Measured properties

Experiments find that Fe2P0.67As0.33 has a Curie temperature of 443 K.
Experiment gives Gd0.8Ho0.2 a Curie temperature of 268 K.